Values from experiment

Ta (bcc, marked uncertain, 298 K) | experimental | density 16.6 g/cm³
Mg2FeO2(BO3) (Pbam, ludwigite, specific gravity) | experimental | density 3.8 g/cm³
Ca3Al2(SiO4)1.74(H4O4)1.28 (hibschite, garnet, 298 K) | experimental | density 3.13 g/cm³
SiC (α, 273-layer) | experimental | density 3.21 g/cm³
NiO (trigonal, X-ray density, 296 K) | experimental | density 6.79 g/cm³
Cu2ZnGeS4 (orthorhombic wurtz-stannite, observed) | experimental | density 4.37 g/cm³
Nb (80 K) | experimental | density 8.5886 g/cm³
Sm2O3 (specific gravity) | experimental | density 7.4 g/cm³
Na2B4O7(H2O)10 (borax, specific gravity of mineral) | experimental | density 1.71 g/cm³
NaAl3(PO4)2(OH)4(H2O)2 (wardite, tetragonal) | experimental | density 2.81 g/cm³
(NH4)2S2O8 (P21/c) | experimental | density 1.982 g/cm³
H2SeO3 (given as specific gravity) | experimental | density 3.004 g/cm³
HBO2 (II, monoclinic) | experimental | density 2.045 g/cm³
Cr4(P2O7)3 (monoclinic) | experimental | density 3.2 g/cm³
HgO (montroydite, specific gravity of mineral) | experimental | density 11.23 g/cm³
Li | experimental | density 0.5471 g/cm³
CeO2 (cubic, 296 K) | experimental | density 7.132 g/cm³
Na3Mg(PO4)(CO3) (bradleyite) | experimental | density 2.646 g/cm³
C2H17O5(Si46O92) (melanophlogite) | experimental | density 2.01 g/cm³
Ca(UO2)3(CO3)2O2(H2O)6 (fontanite) | experimental | density 4.1 g/cm³
(NH4)2Cr2O7 (monoclinic, given as specific gravity) | experimental | density 2.15 g/cm³
Li4Ti5O12 (spinel) | experimental | density 3.5 g/cm³
Pb2I2O(H2O) (293 K) | experimental | density 6.83 g/cm³
KCa2AlBe2Si12O30(H2O) (P6/mcc, milarite, calculated from X-ray cell) | experimental | density 2.524 g/cm³
(CaO)2(Al2O3)(H2O)5 | experimental | density 2.09 g/cm³
Nb0.99Zr0.01 | experimental | density 8.59 g/cm³
InSeCl (R-3m, CdCl2 type, experimental density, not X-ray) | experimental | density 4.52 g/cm³
GaSb (cubic, 298 K) | experimental | density 5.613 g/cm³
K2Pb(BeF4)2 (R-3m, palmierite type) | experimental | density 4.29 g/cm³
Na2Ca2(CO3)3 (shortite, printed as specific gravity) | experimental | density 2.6 g/cm³
(NaAlSiO4)6(NaNO3)1.86(H2O)1.44 (P3, powder, cancrinite, directly measured density) | experimental | density 2.32 g/cm³
AsSe4 (amorphous, vitreous) | experimental | density 4.44 g/cm³